## MnS (alabandite, 298 K)
Measured results
heat capacity: 49.98 J/(mol K)

## KCl (293 K)
Measured results
heat capacity: 50.8 J/(mol K)